Experimental results

Li10SnP2S12 (tetragonal, X-ray density, 100 K) by measurement -> density 2.183 g/cm³
BaGa2SnSe6 (trigonal, X-ray density, 153 K) by measurement -> density 5.253 g/cm³
Cu3Ag2Pb3Bi7S16 (berryite, calculated from X-ray cell) by measurement -> density 6.899 g/cm³
Sn (tetragonal, mineral specific gravity) by measurement -> density 7.3 g/cm³
UIr2 (Fd-3m, MgCu2 type (C15), 293 K) by measurement -> density 19.62 g/cm³
Zn3As2 by measurement -> density 5.6 g/cm³
Zn (P63/mmc, hcp, 298 K) by measurement -> density 7.134 g/cm³
Ca2FeAlO5 (brownmillerite) by measurement -> density 3.76 g/cm³